By experiment, one obtains for Al2O3 (ceramic, at 1 MHz, commercial substrate, density 3.8 g/cm3, 298 K) a static permittivity of 8.5. By experiment, one obtains for Nd2S3 (I-43d, γ, Th3P4-defect structure) a static permittivity of 18.35. By experiment, one obtains for CaAl2Si2O8 (anorthite, 298 K) a static permittivity of 7.14. By experiment, one obtains for Na0.95Ca0.05Al1.05Si2.95O8 (albite, radio frequencies, natural mineral) a static permittivity of 5.57.